[measured] Al (enthalpy of atomization at 300 K, 300 K): cohesive energy = 77 kcal/mol
[measured] AlAs: cohesive energy = 179 kcal/mol
[measured] Co (sublimation enthalpy at 25 C to monatomic gas, 298 K): cohesive energy = 102 kcal/mol
[measured] Li (Im-3m, bcc, enthalpy of atomization, 298 K): cohesive energy = 38 kcal/mol
[measured] Li (heat of sublimation at 25 C, 298 K): cohesive energy = 37 kcal/mol
[measured] Ba (enthalpy of atomisation at 298 K, 298.15 K): cohesive energy = 43 kcal/mol
[measured] As (standard enthalpy of formation of gaseous atoms): cohesive energy = 72 kcal/mol
[measured] Cd (standard enthalpy of atomisation, 298 K): cohesive energy = 27 kcal/mol
[measured] Mg (enthalpy of atomisation at 298 K, 298 K): cohesive energy = 36 kcal/mol
[measured] Si (298 K): cohesive energy = 109 kcal/mol
[measured] Ti (enthalpy of atomization at 300 K, 300 K): cohesive energy = 112 kcal/mol
[measured] K (Im-3m, bcc, heat of sublimation): cohesive energy = 21 kcal/mol
[measured] Ga (enthalpy of formation of gaseous atoms, 298 K): cohesive energy = 66 kcal/mol
[measured] Au (heat of sublimation): cohesive energy = 87 kcal/mol
[measured] Nb (heat of vaporization of the metal, from vapour pressure data and free energy functions): cohesive energy = 172 kcal/mol
[measured] P (heat of atomization, 300 K): cohesive energy = 80 kcal/mol
[measured] Cs (sublimation enthalpy at room temperature, 298 K): cohesive energy = 19 kcal/mol
[measured] P (white, atomisation enthalpy at 298 K, 298 K): cohesive energy = 75 kcal/mol
[measured] Ag (enthalpy of formation of gaseous atoms at 298 K, 298 K): cohesive energy = 68 kcal/mol
[measured] ZrN: cohesive energy = 335 kcal/mol
[measured] Rh (Fm-3m, fcc, enthalpy of vaporization at 298 K, 298 K): cohesive energy = 133 kcal/mol
[measured] Co (enthalpy of atomization at 298.15 K, 298 K): cohesive energy = 102 kcal/mol
[measured] Rb: cohesive energy = 20 kcal/mol
[measured] In (atomisation enthalpy at 300 K, 300 K): cohesive energy = 57 kcal/mol